Values from experiment

| composition | density [g/cm³], lab-measured |
|---|---|
| FeO(OH) (goethite, specific gravity) | 4.4 |
| Ar (solid) | 1.8 |
| NaCrSi2O6 (C2/c, ureyite, calculated from X-ray cell) | 3.6 |
| LiAl(SiO3)2 (β-spodumene (tetragonal), 298 K) | 2.4 |
| FePtCl6(H2O)6 (hexagonal) | 2.7 |
| Ta (from specific gravity) | 17 |
| Ca3Fe2Si3O12 (andradite, X-ray density, synthetic end member) | 3.9 |
| ThSiO4 (thorite) | 6.7 |